Measured properties

- Mg2Sn: refractive index (measured) 3.94